Values from experiment

Measurements on CePt4Ge12 (filled skutterudite, calorimetric) yield a Debye temperature of 206 K.
By experiment, one obtains for La0.15Y0.85 a Debye temperature of 245 K.
Measurements on Tl yield a Debye temperature of 78 K.
By experiment, one obtains for Ti2AlN (211 MAX phase, calorimetric) a Debye temperature of 761 K.
By experiment, one obtains for NaCl (Fm-3m, NaCl structure, near 0 K, calorimetric, 0 K) a Debye temperature of 321 K.
By experiment, one obtains for Ba8Zn7.7Ge38.3 (clathrate, calorimetric) a Debye temperature of 225 K.
By experiment, one obtains for Am (calorimetric) a Debye temperature of 121 K.
By experiment, one obtains for Ni0.74P0.26 (amorphous, calorimetric) a Debye temperature of 267 K.
Measurements on MgAl2O4 (Fd-3m, spinel, Hill average from single-crystal elastic constants, elastic, 298 K) yield a Debye temperature of 861.4 K.
By experiment, one obtains for Ba0.6K0.4BiO3 (cubic perovskite, effective value at 90 K, approximate, calorimetric, 90 K) a Debye temperature of 380 K.
By experiment, one obtains for Ar (solid, fit at T near theta/2, calorimetric) a Debye temperature of 90 K.
By experiment, one obtains for Ta0.10W0.90 (Im-3m, A2 (bcc), low-temperature limit, calorimetric) a Debye temperature of 368 K.
By experiment, one obtains for LiNbO3 a Debye temperature of 560 K.
Measurements on Si (from the -2 moment of the phonon spectrum (Debye-Waller type)) yield a Debye temperature of 526 K.
Measurements on K (Im-3m, bcc, calorimetric) yield a Debye temperature of 98 K.
Measurements on NaF (low-temperature limit, near 0 K, calorimetric) yield a Debye temperature of 492 K.
Measurements on GaAs (calorimetric, 150 K) yield a Debye temperature of 359 K.
By experiment, one obtains for CdCr2Se4 (90 K) a Debye temperature of 360 K.
By experiment, one obtains for CoSe2 (polycrystal, calorimetric) a Debye temperature of 345 K.
Measurements on NaCl yield a Debye temperature of 330 K.
By experiment, one obtains for W (from about half the Debye temperature up to it, calorimetric) a Debye temperature of 315 K.
Measurements on ZrSiO4 (zircon, metamict, metamict (radiation-damaged), another sample, Hill average, elastic, 298 K) yield a Debye temperature of 607.5 K.
Measurements on Th yield a Debye temperature of 163 K.
Measurements on Hg (solid, from specific heat at half the Dulong-Petit value, calorimetric) yield a Debye temperature of 100 K.